{"formula": "AlBr3 (298 K)", "source": "measured", "heat capacity [cal/(mol K)]": 24}
{"formula": "(NaPO3)3 (298 K)", "source": "measured", "heat capacity [cal/(mol K)]": 62}
{"formula": "Te (298 K)", "source": "measured", "heat capacity [cal/(mol K)]": 6.1}
{"formula": "Pb3O4 (298 K)", "source": "measured", "heat capacity [cal/(mol K)]": 37}